HfB2 (P6/mmm, AlB2 type, 298 to 1273 K) by measurement -> linear thermal expansion coefficient 5.5 10⁻⁶/K
CoF2 (along c, 300 K) by measurement -> linear thermal expansion coefficient 3.6 10⁻⁶/K
Ni (film, fcc, freestanding electrodeposit, annealed, from interplanar spacings, 673 to 773 K) by measurement -> linear thermal expansion coefficient 15 10⁻⁶/K
KH2PO4 (along c, 300 to 420 K) by measurement -> linear thermal expansion coefficient 47 10⁻⁶/K